Some typical values of the band gap are 0 eV for CeAl3 and 0 eV for CeIr3.